Experiment gives PuAl2 (Fd-3m, MgCu2 type, Al-rich limit) a unit cell of a = 7.85 Å.

Experiments find that Ce6Si4Se17 (triclinic) has a unit cell of a = 9.38 Å, b = 10.36 Å, c = 14.88 Å.

Experiments find that Co3V2O8 (P4332, powder, cubic metastable vacancy-ordered spinel) has a unit cell of a = 8.32 Å.

Experiments find that Pu (β, body-centred monoclinic, 423 K) has a unit cell of a = 9.23 Å.

Experiment gives NiO (Fm-3m, NaCl type, cubic phase, above about 470 K) a unit cell of a = 4.2 Å.

Experiments find that LiAlSi2O6(H2O) (bikitaite) has a unit cell of b = 4.96 Å.

Experiments find that AlN (ceramic, hexagonal, after sintering at 4.95 GPa and 1700 C) has a unit cell of a = 3.11 Å, c = 4.97 Å.

Experiments find that Mn (Fm-3m, γ, fcc, above 1079 C) has a unit cell of a = 3.86 Å.

Experiment gives Sb3Cl9F4O (triclinic cell) a unit cell of a = 9.79 Å, b = 13.24 Å, c = 6.94 Å.

Experiment gives Am2S3 (I-43d, D7_3) a unit cell of a = 8.43 Å.

Experiment gives SmAlO3 (orthorhombic, Pbnm setting) a unit cell of a = 5.29 Å, b = 5.29 Å, c = 7.47 Å.

Experiments find that PbSO4 (anglesite) has a unit cell of a = 6.96 Å, b = 8.48 Å, c = 5.4 Å.

Experiment gives CoCr2O4 (Fd-3m, H1_1 (spinel type)) a unit cell of a = 8.34 Å.

Experiment gives Co(NH3)6SO4I (J1_1 type) a unit cell of a = 10.73 Å.

Experiment gives DyCo4B (P6/mmm, CeCo4B type, 298 K) a unit cell of c = 6.86 Å.

Experiments find that CrO3 (orthorhombic) has a unit cell of a = 5.73 Å, b = 8.52 Å, c = 4.74 Å.